Reported measurements

Si (quasi-isotropic, 298 K) by measurement -> transverse speed of sound 5.32 km/s
NH4Al(SO4)2(H2O)12 (Hill average of single-crystal constants, 298 K) by measurement -> transverse speed of sound 2.17 km/s
TeO2 (paratellurite, shear polarisation along [1-10], along [110]) by measurement -> transverse speed of sound 0.62 km/s
Ag3AsS3 (proustite, polarised along [100] or [010], along c, 293 K) by measurement -> transverse speed of sound 1.28 km/s
Mg1.86Fe0.14SiO4 (olivine, displacement along [010], along [001]) by measurement -> transverse speed of sound 4.418 km/s
KCl (Fm-3m, B1 (NaCl), along [100]) by measurement -> transverse speed of sound 1.83 km/s
KPb2Nb5O15 (orthorhombic, Hill average of single-crystal constants, adiabatic, 298 K) by measurement -> transverse speed of sound 2.686 km/s
Mg0.85Fe0.15SiO3 (orthopyroxene, displacement along [100], along [010]) by measurement -> transverse speed of sound 4.857 km/s
Hf0.9Y0.2O2.1 (Fm-3m, fluorite, Hill average of measured single-crystal constants, 298 K) by measurement -> transverse speed of sound 3.062 km/s
CdS (hexagonal, piezoelectrically stiffened (constant D), along a) by measurement -> transverse speed of sound 1.76 km/s
Mo by measurement -> transverse speed of sound 3.49 km/s
Be (along c, 293 K) by measurement -> transverse speed of sound 9.32 km/s
SiO2 (amorphous, fused silica) by measurement -> transverse speed of sound 3.8 km/s
Ta by measurement -> transverse speed of sound 2.09 km/s
KCoF3 (Pm-3m, cubic perovskite, isotropic Hill average of measured single-crystal elastic constants, 298 K) by measurement -> transverse speed of sound 3.108 km/s
NaCl (halite) by measurement -> transverse speed of sound 2.65 km/s